Experimental results

As measured, AlN (P63mc, wurtzite, in the basal plane, 293 to 1073 K) is found to have a linear thermal expansion coefficient of 5.3 10⁻⁶/K. As measured, BaTiO3 (tetragonal, along a, 277 to 293 K) is found to have a linear thermal expansion coefficient of 15.7 10⁻⁶/K. LaB6 (298 to 973 K) was studied experimentally, and its linear thermal expansion coefficient equals 7.4 10⁻⁶/K. As measured, Al2TiO5 (orthorhombic, along b) is found to have a linear thermal expansion coefficient of 19 10⁻⁶/K. As measured, SiO2 (tridymite, mean linear, 293 to 373 K) is found to have a linear thermal expansion coefficient of 17.5 10⁻⁶/K. As measured, Pu (α, monoclinic, 293 K) is found to have a linear thermal expansion coefficient of 50.8 10⁻⁶/K. ThGeO4 (I41/a, α, scheelite, along c, 293 to 1293 K) was studied experimentally, and its linear thermal expansion coefficient equals 7.5 10⁻⁶/K. MgAl2O4 (polycrystal, 298 to 1273 K) was studied experimentally, and its linear thermal expansion coefficient equals 8.4 10⁻⁶/K. As measured, Nd2Ce2O7 (Fm-3m, ceramic, fluorite, 373 to 1473 K) is found to have a linear thermal expansion coefficient of 11.57 10⁻⁶/K. Ag (273 to 373 K) was studied experimentally, and its linear thermal expansion coefficient equals 18.7 10⁻⁶/K. As measured, N2 (solid, 5 K) is found to have a linear thermal expansion coefficient of 12.5 10⁻⁶/K. Cd (253 to 373 K) was studied experimentally, and its linear thermal expansion coefficient equals 29.4 10⁻⁶/K. As measured, HgS (P3121, cinnabar (α), along a, 293 to 473 K) is found to have a linear thermal expansion coefficient of 18.1 10⁻⁶/K. As measured, SiO2 (amorphous, 220 K) is found to have a linear thermal expansion coefficient of 0.23 10⁻⁶/K. (NH4)2FeCl5(H2O) (along a, 298 K) was studied experimentally, and its linear thermal expansion coefficient equals 86 10⁻⁶/K. SiO2 (amorphous, fused quartz fiber) was studied experimentally, and its linear thermal expansion coefficient equals 0.5 10⁻⁶/K. AgGaSe2 (I-42d, powder, chalcopyrite, average over axes, 301 K) was studied experimentally, and its linear thermal expansion coefficient equals 6.5 10⁻⁶/K. As measured, La2CaB10O19 (along c) is found to have a linear thermal expansion coefficient of 2.266 10⁻⁶/K. As measured, BeAl2O4 (alexandrite, Cr-doped, along c) is found to have a linear thermal expansion coefficient of 7 10⁻⁶/K. Be (127 um diameter fiber) was studied experimentally, and its linear thermal expansion coefficient equals 11.5 10⁻⁶/K. Al2O3 (R-3c, sapphire, along c) was studied experimentally, and its linear thermal expansion coefficient equals 8.6 10⁻⁶/K. As measured, Os (polycrystal, 423 K) is found to have a linear thermal expansion coefficient of 5 10⁻⁶/K. Si (listed as n-Si, 300 K) was studied experimentally, and its linear thermal expansion coefficient equals 2.6 10⁻⁶/K. As measured, Al (293 to 373 K) is found to have a linear thermal expansion coefficient of 24 10⁻⁶/K.